Nb3Ge (Pm-3n, film, A15, highest reported, composition may deviate from 3:1) | experimental | superconducting temperature 23.2 K